Values from experiment

[measured] MgO (polycrystal, cubic, isotropic average from single-crystal data, 293 K): shear modulus = 128 GPa
[measured] H2O (polycrystal, ice, polycrystalline average, 270 K): shear modulus = 3.4 GPa
[measured] Cu (Hill average from measured single-crystal constants, 298 K): shear modulus = 47.1 GPa
[measured] Ag: shear modulus = 27.1 GPa
[measured] KCl (300 K): shear modulus = 9.47 GPa
[measured] Ce (γ): shear modulus = 12.1 GPa
[measured] Sm3Ga5O12 (Ia-3d, garnet, Hill average of single-crystal elastic constants, 293 K): shear modulus = 85.06 GPa
[measured] La2SrAl2O7: shear modulus = 100 GPa
[measured] Si3N4 (ceramic, hot-pressed, 298 K): shear modulus = 119.1 GPa
[measured] Au (along [100]): shear modulus = 40.207 GPa
[measured] Fe0.94Si0.06 (cubic, Hill average from single-crystal moduli, 298 K): shear modulus = 80.4 GPa
[measured] SiO2 (quartz, Voigt-Reuss-Hill average from single-crystal elastic constants): shear modulus = 43.7 GPa
[measured] V (Im-3m, A2): shear modulus = 46.7 GPa
[measured] Pt (1273 K): shear modulus = 46.2 GPa
[measured] CaWO4 (tetragonal, Hill average of measured adiabatic single-crystal elastic constants, 293 K): shear modulus = 37.41 GPa
[measured] Fe (polycrystal, α): shear modulus = 82.38 GPa